Experimental results

Experiment gives RhSb3 (1e+19 carriers per cm³, skutterudite, 298 K) a hole mobility of 1000 cm²/(V s).
Experiments find that Sb2Te3 (film, (015)-oriented film, in-plane, approximate value, 298 K) has a hole mobility of 20 cm²/(V s).
Experiment gives ZnSe (film, p-type, N-doped, 0.40e17 cm-3 holes at 293 K, Hall, 77 K) a hole mobility of 596.4 cm²/(V s).
Experiment gives CdSe (hexagonal (α)) a hole mobility of 75 cm²/(V s).
Experiments find that PbTe (9.2e+17 carriers per cm³, p-type, carrier density from 77 K Hall coefficient, Hall, 296 K) has a hole mobility of 855 cm²/(V s).
Experiments find that GaSb (impurity-free, nondegenerate, Hall, 300 K) has a hole mobility of 1400 cm²/(V s).
Experiments find that GaAs (zincblende, drift, 300 K) has a hole mobility of 400 cm²/(V s).
Experiments find that GaAs (300 K) has a hole mobility of 300 cm²/(V s).